## InSb (600 K)
Measured results
electronic permittivity: 14.9

## Pb0.50Sn0.50Te (4.5e+20 carriers per cm³, p-type, 77 K)
Measured results
electronic permittivity: 35.3

## Na0.65Ca0.35Al1.35Si2.65O8 (plagioclase, optical frequencies, natural mineral)
Measured results
electronic permittivity: 2.41

## Y2O3 (from n squared)
Measured results
electronic permittivity: 3.7

## AgCl
Measured results
electronic permittivity: 4

## LiCl (squared refractive index extrapolated from visible to infinite wavelength)
Measured results
electronic permittivity: 2.68

## Cr2O3 (R-3c, corundum, along c, 298 K)
Measured results
electronic permittivity: 5.97

## Cr2O3 (R-3c, corundum, in the basal plane)
Measured results
electronic permittivity: 6.2